NdFeO3 (Pnma, G-type order of Fe moments) | experimental | magnetic order antiferromagnetic